Ca (α, 298 K) | experimental | standard entropy 41.6 J/(mol K)